formula	heat capacity (lab-measured) [cal/(mol K)]
Bi2S3 (298 K)	30.7
La2Mg3(NO3)12(H2O)24 (298 K)	483.2
As2S3 (crystalline, 293 to 373 K)	25.8
Li (298.15 K)	5.887
Cu5FeS4 (298 K)	58.7
Pu (α, 298 K)	8
Bi2Te3 (298 K)	29.746
Ag2S (α, rhombic, 298 K)	18